As measured, SiC (F-43m, β, intrinsic, 300 K) is found to have an electron mobility of 0.1 m²/(V s).
Ge (lattice-limited, impurity-free crystal, 300 K) was studied experimentally, and its electron mobility equals 0.38 m²/(V s).
Ge (intrinsic, 298 K) was studied experimentally, and its electron mobility equals 0.364 m²/(V s).
HgTe (F-43m, ZnS type, approximate value, 300 K) was studied experimentally, and its electron mobility equals 2.5 m²/(V s).
As measured, GaSb (300 K) is found to have an electron mobility of 0.2 m²/(V s).
PbTe (4.2 K) was studied experimentally, and its electron mobility equals 80 m²/(V s).
Hg0.72Cd0.28Te (film, 1.6e+15 carriers per cm³, n-type, Bi-doped, 200 C Hg-saturated anneal, Hall, 77 K) was studied experimentally, and its electron mobility equals 4.2 m²/(V s).
As measured, Ge (300 K) is found to have an electron mobility of 0.395 m²/(V s).
HgTe (film, epitaxial (001) layer grown by CBE at 165 C, Hall, 300 K) was studied experimentally, and its electron mobility equals 2.5 m²/(V s).
As measured, InSb (from power-law fit to measurements, Hall, 300 K) is found to have an electron mobility of 7.7 m²/(V s).
Bi (single-ellipsoid tensor component, tilt ignored, from galvanomagnetic data, along binary, 80 K) was studied experimentally, and its electron mobility equals 55.7 m²/(V s).
InAs (F-43m, zinc blende, approximate) was studied experimentally, and its electron mobility equals 4 m²/(V s).
As measured, CdSe (highest observed, 300 K) is found to have an electron mobility of 0.065 m²/(V s).
Bi (along binary, 80 K) was studied experimentally, and its electron mobility equals 55.7 m²/(V s).
InAs0.38Sb0.62 (polycrystal, n-type, 473 K) was studied experimentally, and its electron mobility equals 1.7 m²/(V s).
As measured, CdS (P63mc, wurtzite, highest reported value, Hall, 300 K) is found to have an electron mobility of 0.04 m²/(V s).